Experimental results

[experimental] (Ni(OH)2)4NiO(OH) (powder, rhombohedral, C19 (CdCl2) related, for Ni-O): bond length = 1.97 Å